formula, source, reflectance [%]
"Pd (film, at 1937 nm)", lab-measured, 88.5
"Fe9S10 (at 589 nm, pyrrhotite, hexagonal, in the basal plane)", lab-measured, 35.8
"GaAs (at 1060 nm, crystalline, typical value, 298 K)", lab-measured, 31
"Bi (at 600 nm, native bismuth, maximum reflectance Rg of polished section)", lab-measured, 69
W (at 1060 nm), lab-measured, 58
"Pb21Sb23S55Cl (at 700 nm, dadsonite, R1, lower of two polarised values)", lab-measured, 35.3
"PbSe (at 77000 nm, reststrahlen peak maximum, 298 K)", lab-measured, 66
"As (at 370 nm, native arsenic, mean over natural sample, unpolarised light)", lab-measured, 41.8
"Bi2Te3 (at 559 nm, tellurobismuthite)", lab-measured, 63.6
"Al (film, at 650 nm, freshly evaporated opaque film)", lab-measured, 90.5
"CuAuTe4 (at 580 nm, kostovite, R2, higher-reflectance polarisation)", lab-measured, 61.4
"Si (amorphous, at 1060 nm, typical value, 298 K)", lab-measured, 35